## Ni3Co (fcc)
Measured results
magnetic order: ferromagnetic

## Ni2Mn0.75Cu0.25Ga (martensite, 300 K)
Measured results
magnetic order: ferromagnetic

## Na5Fe2CoF14 (chiolite)
Measured results
magnetic order: ferrimagnetic

## CaFeSi2O6 (hedenbergite)
Measured results
magnetic order: antiferromagnetic